Reported measurements

Experiment gives Sm0.6Y0.4TiNbO6 (ceramic, microwave frequency) a static permittivity of 21.